[experimental] Ti2AlC (211 MAX phase, elastic): Debye temperature = 732 K
[experimental] LiNbO3: Debye temperature = 560 K
[experimental] Cr (from specific heat between half and 1.5 times theta, calorimetric): Debye temperature = 405 K
[experimental] LaIn3 (from lattice specific heat above 20 K, calorimetric): Debye temperature = 168.5 K
[experimental] Au (derived from measured sound speeds, elastic): Debye temperature = 157 K
[experimental] Ba8Cu16P30 (type-I clathrate, calorimetric): Debye temperature = 235 K
[experimental] TaC0.93 (calorimetric): Debye temperature = 483 K
[experimental] TiO2 (tetragonal, 4 K): Debye temperature = 758 K
[experimental] Hg (solid, from low-temperature heat capacity, calorimetric): Debye temperature = 71.9 K
[experimental] Ti (from specific heat at T near half the Debye temperature, calorimetric): Debye temperature = 355 K
[experimental] Ba8Ni3.8Si42.2 (clathrate type-I, calorimetric): Debye temperature = 431 K
[experimental] GdZn (Pm-3m, CsCl type, diffraction, 298 K): Debye temperature = 108 K
[experimental] Li (from data between half the Debye temperature and the Debye temperature, calorimetric): Debye temperature = 430 K
[experimental] ThB6 (Pm-3m, CaB6 type, heavy mass model, Th atoms only, room temperature to 1000 C, diffraction): Debye temperature = 245 K
[experimental] Ti0.5Nb0.5 (read from smoothed curve through measured alloy data, calorimetric): Debye temperature = 236 K
[experimental] SnO (crystalline, from Mössbauer recoil-free fraction): Debye temperature = 203 K